Experiments find that Fe0.512Ni0.488 (50Fe-50Ni by weight, hydrogen annealed) has a saturation magnetisation of 1.6 T. Experiments find that Fe80.8Ga14.5Ge4.7 (slow cooled from 1000 C) has a saturation magnetisation of 1.52 T. Experiment gives Fe0.887Si0.113 (6 wt% Si) a saturation magnetisation of 1.85 T. Experiment gives Y3Fe5O12 (garnet, 298 K) a saturation magnetisation of 0.179 T. Experiments find that Sm2Fe17N3 (slightly nitrogen-deficient, N3-delta, 453 K) has a saturation magnetisation of 1.36 T. Experiment gives Y2Fe14B a saturation magnetisation of 1.38 T. Experiment gives Fe80P13C7 (amorphous) a saturation magnetisation of 1.335 T. Experiments find that (Ni0.8Fe0.2)0.94Ho0.06 (film, 30 nm sputtered film on glass, Ta cap) has a saturation magnetisation of 0.713 T. Experiment gives EuFeO3 (weak ferromagnetism of canted antiferromagnet) a saturation magnetisation of 0.008369 T. Experiment gives Dy2Fe17N2.8 (298 K) a saturation magnetisation of 1.15 T. Experiments find that Y3Fe5O12 (Ia-3d, garnet, 0 K) has a saturation magnetisation of 0.251 T. Experiments find that Ni0.6Zn0.4Fe2O4 (film, epitaxial 12 um film on (100) MgO, deposited at 700 C) has a saturation magnetisation of 0.5 T. Experiments find that Y3Fe5O12 (298 K) has a saturation magnetisation of 0.174 T. Experiment gives YCo5 (P6/mmm, CaCu5 type, 4.2 K) a saturation magnetisation of 1.16 T. Experiments find that Fe0.942Si0.058 (polycrystal, grain-oriented sheet, 3 wt% Si) has a saturation magnetisation of 2.01 T. Experiment gives Ba2Zn2Fe12O22 (Y-type hexagonal ferrite, 293 K) a saturation magnetisation of 0.285 T. Experiment gives Fe (technical saturation induction, 99.9% Fe) a saturation magnetisation of 2 T. Experiment gives Er (0 K) a saturation magnetisation of 2.93 T. Experiments find that BaFe12O19 (M-type hexaferrite, 298 K) has a saturation magnetisation of 0.478 T. Experiment gives Fe0.92Mn0.08Pt (film, epitaxially grown thin film) a saturation magnetisation of 1.17 T. Experiment gives Ni (polycrystal, approximate, saturation induction) a saturation magnetisation of 0.6 T. Experiments find that EuO (extrapolated to 0 K, 0 K) has a saturation magnetisation of 2.41 T. Experiment gives BaCo1.2Ti1.2Fe9.6O19 (ceramic, M-type hexaferrite, sintered with 3 wt% Bi2O3 and 0.25 wt% Nb2O5, 5.02% porosity) a saturation magnetisation of 0.29752 T. Experiment gives Fe80P14B6 (amorphous, 298 K) a saturation magnetisation of 1.36 T.